IBr by measurement -> melting point 40 °C
NaBr(H2O)2 by measurement -> melting point 51 °C
KBr by measurement -> melting point 730 °C
ZnIn2Se4 (defect chalcopyrite) by measurement -> melting point 977 °C
BaI2 by measurement -> melting point 710 °C
WClF5 by measurement -> melting point -33.7 °C
GeSe (orthorhombic) by measurement -> melting point 675 °C
LiPO3 by measurement -> melting point 630 °C